Measured properties

Si3N4 (298 K) was studied experimentally, and its linear thermal expansion coefficient equals 1.8 10⁻⁶/K. As measured, ThO2 (300 to 496 K) is found to have a linear thermal expansion coefficient of 7.8 10⁻⁶/K. As measured, Se (polycrystal, 195 to 292 K) is found to have a linear thermal expansion coefficient of 20.3 10⁻⁶/K. Nb (bcc) was studied experimentally, and its linear thermal expansion coefficient equals 7.2 10⁻⁶/K.